Values from experiment

Pb (approximate) by measurement -> density 11.2 g/cm³
Mo0.8B3 (hexagonal, theoretical density from lattice) by measurement -> density 4.87 g/cm³
Gd by measurement -> density 7.906 g/cm³
Ca19Mg(Al10Mg2)Si18O68(OH)10 (P4/n, magnesiovesuvianite) by measurement -> density 3.35 g/cm³
CaMg(CO3)2 (R-3, dolomite, 299 K) by measurement -> density 2.8661 g/cm³
C (P63/mmc, graphite, given as specific gravity) by measurement -> density 2.23 g/cm³
SrCrO4 by measurement -> density 3.9 g/cm³
CoSeO4(H2O)7 by measurement -> density 2.14 g/cm³